Experimental results

Researchers measured Mg3Al2(SiO4)3 (garnet, 298 K) and found that its density is 3.6 g/cm³. When K8Si46 (Pm-3n) is measured, the density is 2.4 g/cm³. Researchers measured AcBr3 (printed as specific gravity) and found that its density is 5.8 g/cm³. When ZrBe5 is measured, the density is 3.6 g/cm³. Researchers measured Th(OH)3(NO3)(H2O)1.5 (precipitated phase, composition by chemical analysis) and found that its density is 3.4 g/cm³. When Ba1.04Cs0.24Ga2.32Ti5.68O16 (ceramic, hollandite, X-ray density, nominal composition) is measured, the density is 4.7 g/cm³. Researchers measured SiO2 (γ-tridymite (orthorhombic), 293 K) and found that its density is 2.3 g/cm³. When Na0.76Ca0.24Al1.24Si2.76O8 (plagioclase) is measured, the density is 2.6 g/cm³. Researchers measured ReBr3 and found that its density is 6.1 g/cm³. Researchers measured K4Ge4Se10 (monoclinic, first modification, directly measured density) and found that its density is 3.6 g/cm³. Researchers measured SrZnSnS4 (orthorhombic, calculated from X-ray cell) and found that its density is 3.9 g/cm³. Researchers measured BS2 (298 K) and found that its density is 1.6 g/cm³.